Sr2YRu0.8Cu0.2O6 (ceramic, orthorhombic double perovskite, resistive midpoint, broad transition) by measurement -> superconducting temperature 47 K
Nb3Ge (A-15, highest recorded, approximate) by measurement -> superconducting temperature 23.2 K